Values from experiment

## PbFe0.3Ni0.1333Nb0.5667O3 (ceramic, perovskite, relaxor, diffuse transition)
Experimental results
ferroelectric Curie temperature: 12 °C

## Bi2WO6
Experimental results
ferroelectric Curie temperature: 940 °C

## BaTiO3 (perovskite, cubic to tetragonal transition on cooling)
Experimental results
ferroelectric Curie temperature: 130 °C

## KNO2
Experimental results
ferroelectric Curie temperature: 47.4 °C

## BaTiO3 (bulk, tetragonal to cubic)
Experimental results
ferroelectric Curie temperature: 130 °C

## PbTiO3 (perovskite, tetragonal to cubic)
Experimental results
ferroelectric Curie temperature: 490 °C

## K10Sr44Nb102O304
Experimental results
ferroelectric Curie temperature: 138 °C

## KNbO3 (on heating, cubic-tetragonal transition)
Experimental results
ferroelectric Curie temperature: 435 °C

## Pb0.98La0.02(Zr0.65Ti0.35)0.995O3 (ceramic)
Experimental results
ferroelectric Curie temperature: 320 °C

## Bi0.511Pb0.489Fe0.511Zr0.326Ti0.163O3 (ceramic, perovskite, rhombohedral and tetragonal phases coexist)
Experimental results
ferroelectric Curie temperature: 431 °C

## LiTaO3 (R3c, approximate)
Experimental results
ferroelectric Curie temperature: 610 °C

## BaTiO3 (approximate value, undoped)
Experimental results
ferroelectric Curie temperature: 120 °C